Values from experiment

When Sr (value at 0 K) is measured, the work function is 2.6 eV.

When Cr (surface abraded in Ar, relative to Hg taken as 4.52 eV, 298 K) is measured, the work function is 4.4 eV.

When LaB6 (apparent (Richardson) work function) is measured, the work function is 2.7 eV.

When W ((100) face) is measured, the work function is 4.6 eV.

Researchers measured Ta (300 to 1860 K) and found that its work function is 4.3 eV.

Researchers measured BaO (Richardson plot value with fitted A) and found that its work function is 1.9 eV.

When Mn is measured, the work function is 4.1 eV.

Researchers measured Ta and found that its work function is 4.2 eV.